As measured, Bi12GeO20 (I23, sillenite) is found to have a density of 9.2 g/cm³. As measured, Ta (theoretical (fully dense)) is found to have a density of 16.6 g/cm³. NH4Sb2F7 (P21/c, monoclinic) was studied experimentally, and its density equals 3.719 g/cm³. Co (initial density of shock-wave samples) was studied experimentally, and its density equals 8.82 g/cm³. As measured, FeS (troilite, calculated from X-ray cell) is found to have a density of 4.85 g/cm³. As measured, NaB14.84 (calculated from the unit cell) is found to have a density of 2.398 g/cm³. Zn6Al6(SO4)2(OH)26(H2O)5 (zincaluminite) was studied experimentally, and its density equals 2.26 g/cm³. As measured, Al6Si2O13 (298 K) is found to have a density of 3.15 g/cm³. LiAlSi2O6 (low spodumene, monoclinic, 293 K) was studied experimentally, and its density equals 3.15 g/cm³. BeSe (F-43m, zincblende, calculated (X-ray) density) was studied experimentally, and its density equals 4.32 g/cm³. As measured, Ag0.899Pd0.101 (polycrystal, annealed) is found to have a density of 10.6 g/cm³. KPdF3 (Pnma, orthorhombic, GdFeO3 type, calculated from X-ray cell) was studied experimentally, and its density equals 4.4 g/cm³.